Measured properties

- Zn0.2Mn2.8O4: magnetic order (lab-measured) ferrimagnetic
- Tb (collinear, below the helical antiferromagnetic range): magnetic order (lab-measured) ferromagnetic